{"formula": "InAs (optical absorption edge, 80 to 298 K)", "source": "lab-measured", "temperature slope of the gap [meV/K]": -0.28}
{"formula": "CdS (direct gap, linear fit, optical reflection and transmission)", "source": "lab-measured", "temperature slope of the gap [meV/K]": -0.52}
{"formula": "ZnS (α, 300 K)", "source": "lab-measured", "temperature slope of the gap [meV/K]": -0.38}
{"formula": "GeTe (2e+20 carriers per cm³, p-type, degenerate, tunnelling)", "source": "lab-measured", "temperature slope of the gap [meV/K]": -0.2}
{"formula": "InP (direct)", "source": "lab-measured", "temperature slope of the gap [meV/K]": -0.29}
{"formula": "As2Se3 (amorphous, optical gap)", "source": "lab-measured", "temperature slope of the gap [meV/K]": -1.1}
{"formula": "PbSe (shift of absorption edge, linear up to about 450 K, optical absorption)", "source": "lab-measured", "temperature slope of the gap [meV/K]": 0.4}
{"formula": "CuInSe2 (I-42d, chalcopyrite, 77 to 300 K)", "source": "lab-measured", "temperature slope of the gap [meV/K]": -0.3}
{"formula": "Si", "source": "lab-measured", "temperature slope of the gap [meV/K]": -0.22}
{"formula": "GaSb (F-43m, zincblende, 300 K)", "source": "lab-measured", "temperature slope of the gap [meV/K]": -0.37}
{"formula": "CdO (Fm-3m, cubic)", "source": "lab-measured", "temperature slope of the gap [meV/K]": -0.6}
{"formula": "Mg2Sn (Fm-3m, CaF2 type, indirect gap)", "source": "lab-measured", "temperature slope of the gap [meV/K]": -0.32}
{"formula": "SiC (F-43m, zincblende, indirect gap)", "source": "lab-measured", "temperature slope of the gap [meV/K]": -0.3}
{"formula": "In0.53Ga0.47As (F-43m, zincblende, 100 to 300 K)", "source": "lab-measured", "temperature slope of the gap [meV/K]": -0.3}
{"formula": "HgTe (300 K)", "source": "lab-measured", "temperature slope of the gap [meV/K]": 0.56}
{"formula": "Ge (linear empirical fit to measured gap)", "source": "lab-measured", "temperature slope of the gap [meV/K]": -0.39}
{"formula": "InP (direct gap)", "source": "lab-measured", "temperature slope of the gap [meV/K]": -0.29}
{"formula": "PbSe (from shift of half-sensitivity wavelength, photodiode spectral threshold, 90 to 298 K)", "source": "lab-measured", "temperature slope of the gap [meV/K]": 0.45}
{"formula": "ZnS (P63mc, wurtzite)", "source": "lab-measured", "temperature slope of the gap [meV/K]": -0.38}
{"formula": "ZnSiAs2 (I-42d, slope of the direct gap, not the pseudodirect gap, birefringence vs wavelength, 77 to 300 K)", "source": "lab-measured", "temperature slope of the gap [meV/K]": -0.35}
{"formula": "Zn3In2S6 (photocapacitance)", "source": "lab-measured", "temperature slope of the gap [meV/K]": -0.28}
{"formula": "ZnTe (direct)", "source": "lab-measured", "temperature slope of the gap [meV/K]": -0.52}
{"formula": "Hg0.557Cd0.443Te (optical absorption, 4.2 to 300 K)", "source": "lab-measured", "temperature slope of the gap [meV/K]": 0.05}
{"formula": "AlAs (F-43m, zincblende, 300 K)", "source": "lab-measured", "temperature slope of the gap [meV/K]": -0.4}